Bi2Sr2CuO6 (approximate) by measurement -> superconducting temperature 9 K
Nb3Al2N by measurement -> superconducting temperature 1.3 K
Nb3Sn by measurement -> superconducting temperature 18 K
Bi2Sr2Ho1.64Ce0.36Cu2O10 (P4/nmm) by measurement -> superconducting temperature 24 K
Ga0.5Ge0.5Nb3 (Pm-3n, A15) by measurement -> superconducting temperature 7.3 K
Na2CsC60 (fcc) by measurement -> superconducting temperature 12 K
CaPtSi3 (BaNiSn3 type) by measurement -> superconducting temperature 2.3 K
Er2Fe3Si5 (approximate) by measurement -> superconducting temperature 0.9 K
In (crystalline state) by measurement -> superconducting temperature 3.4 K
V3Si (Pm-3n, A15, neutron scattering sample) by measurement -> superconducting temperature 17 K
K3C60 (powder, fcc) by measurement -> superconducting temperature 18 K
Bi2Sr2Ca2Cu3O10 (Bi-2223) by measurement -> superconducting temperature 108 K
HgBa2Ca3Cu4O10 (nominal oxygen content) by measurement -> superconducting temperature 126 K
Tl2Ba2Ca2Cu3O10 (film, zero resistance, c-axis oriented polycrystalline film) by measurement -> superconducting temperature 110 K
Nb3Ge (sample of critical-field measurement) by measurement -> superconducting temperature 21 K
Ta3Sb (Pm-3n, A15, highest reported, composition may deviate from 3:1) by measurement -> superconducting temperature 0.7 K
DyNi2B2C (transition complete) by measurement -> superconducting temperature 4.8 K
Ti0.9995Fe0.0005 (polycrystal, α, onset of transition, homogeneous solid solution) by measurement -> superconducting temperature 0.44 K
La1.8Sr0.2CuO4 (oxygen-deficient) by measurement -> superconducting temperature 37 K
YBa2Cu2.75Ni0.25O7 (ceramic, slightly oxygen deficient) by measurement -> superconducting temperature 64 K
CoSi2 (Fm-3m, CaF2 type, solid rods, approximate value) by measurement -> superconducting temperature 1.4 K
YBa2Cu3O7 (zero resistance, solid-state reacted) by measurement -> superconducting temperature 91 K
Ba0.68K0.32Fe2As2 (I4/mmm, ThCr2Si2 type) by measurement -> superconducting temperature 38 K
Nb3Ge by measurement -> superconducting temperature 23 K
Ba0.63K0.37BiO3 (perovskite) by measurement -> superconducting temperature 30 K
Ta0.335Nb0.335Hf0.165Zr0.165 (bcc) by measurement -> superconducting temperature 6.6 K
YBa2(Cu0.92Fe0.08)3O7 (powder, tetragonal, zero resistance, slowly cooled in air) by measurement -> superconducting temperature 34 K
K0.5WO3 by measurement -> superconducting temperature 1.5 K
Be (bulk, approximate) by measurement -> superconducting temperature 0.03 K
YNiGe3 by measurement -> superconducting temperature 0.46 K
SmFeAsO0.85F0.15 (polycrystal, fluorine content as listed, sintered at 1160 C) by measurement -> superconducting temperature 43 K
PbMo6S8 by measurement -> superconducting temperature 12 K